La (Fm-3m, β, fcc, 773 K) by measurement -> unit cell a = 5.3 Å
HgGa2Se4 (I-4) by measurement -> unit cell c = 10.7 Å
Na2Fe(SO4)2(OH)(H2O)3 (sideronatrite) by measurement -> unit cell a = 7.27 Å, b = 20.5 Å, c = 7.15 Å
YRh3 (P63/mmc, CeNi3 type) by measurement -> unit cell a = 5.22 Å
Tl2NaBi(NO2)6 (J2_1 or related) by measurement -> unit cell a = 11.01 Å
Cs2(AuBr2)(AuCl4) (I4/mmm, powder, tetragonal distorted perovskite) by measurement -> unit cell a = 7.54 Å, c = 11.03 Å
Mg2SiO4 (forsterite, 803 K) by measurement -> unit cell a = 4.77 Å, b = 10.25 Å, c = 6.01 Å
NH4Ga2(GaSi3)O10(OH)2 (mica) by measurement -> unit cell a = 5.22 Å, b = 9.18 Å, c = 10.67 Å
Tb0.5La0.5Sc3(BO3)4 (R32, huntite, nominal composition x = 0.5) by measurement -> unit cell a = 9.8 Å, c = 7.96 Å
CaPt2P1.43 (I4/mmm, stacking variant of CaBe2Ge2 type) by measurement -> unit cell a = 4.1 Å, c = 18.95 Å
LaAu0.35Ga3.65 (I4/mmm, Al4Ba type) by measurement -> unit cell a = 4.41 Å, c = 10.38 Å
Gd2Fe14B (P42/mnm, 298 K) by measurement -> unit cell a = 8.77 Å